Values from experiment

formula, source, monoclinic angle β [°]
Zn(PO3)2 (monoclinic), experimental, 108.49